Laboratory data

composition & method & unit cell \\
\hline
Sr5(PO4)3Cl (chloroapatite, hexagonal) & experiment & c = 7.19 Å \\
Mn7SiO12 (I41/acd, braunite) & experiment & a = 9.44 Å, c = 18.76 Å \\
Ca3UO6 & experiment & a = 5.73 Å, b = 5.96 Å, c = 8.3 Å \\
Hg0.8NbSe2 (metal-intercalated layer compound) & experiment & a = 3.44 Å, c = 18.4 Å \\
Gd0.9Pr0.1Co5 (P6/mmm, polycrystal, CaCu5 type) & experiment & a = 4.98 Å, c = 3.97 Å \\
Fe3Mo3C (complex cubic, 298 K) & experiment & a = 11.11 Å \\
NaSb (LiAs type) & experiment & a = 6.8 Å, b = 6.34 Å, c = 12.48 Å \\
Ni4W (body-centred tetragonal) & experiment & a = 5.73 Å, c = 3.55 Å \\
CaHPO4(H2O)2 (monoclinic) & experiment & a = 5.82 Å, b = 15.18 Å, c = 6.28 Å \\
PdZn (P4/mmm, β, L1_0) & experiment & a = 4.1 Å, c = 3.35 Å \\
CaCO3 (aragonite) & experiment & a = 4.96 Å, b = 7.97 Å, c = 5.74 Å \\
Gd1.1Fe9.8Mo2.2 (I4/mmm, polycrystal, ThMn12 type, nominal composition, dominant phase) & experiment & a = 8.58 Å, c = 4.8 Å \\